{"formula": "GaAs (acceptor, V3+/V2+, Ga site, for V)", "source": "experimental", "defect level below the conduction band [eV]": 0.14}
{"formula": "Ga2O3 (film, donor, Si-doped film, for O vacancy)", "source": "experimental", "defect level below the conduction band [eV]": 1.37}